Laboratory data

When CoSi is measured, the melting point is 1700 K.
Researchers measured Gd (Im-3m, β, bcc) and found that its melting point is 1600 K.
When Tc is measured, the melting point is 2450 K.
When MgK(PO3)3 (congruent) is measured, the melting point is 1180 K.
When ZnSnP2 is measured, the melting point is 1200 K.
When KCaF3 is measured, the melting point is 1340 K.
Researchers measured TiCl4 (polycrystal, triple point) and found that its melting point is 249 K.
Researchers measured CdGa2Se4 (I-4, melting or solidus temperature) and found that its melting point is 1250 K.
Researchers measured CsCl (Fm-3m, NaCl type) and found that its melting point is 918 K.
Researchers measured Al2O3 (R-3c, ruby, ruby, 0.05 wt% Cr) and found that its melting point is 2310 K.
When HgCl2 (HgCl2 type) is measured, the melting point is 554 K.
Researchers measured H2O2 (tetragonal) and found that its melting point is 273 K.
Researchers measured Fe2SiO4 (fayalite, slightly incongruent) and found that its melting point is 1490 K.
When SnSe2 (P-3m1, trigonal) is measured, the melting point is 923 K.
Researchers measured TlBr (Pm-3m, CsCl type, congruent) and found that its melting point is 733 K.
When GeBr2 is measured, the melting point is 395 K.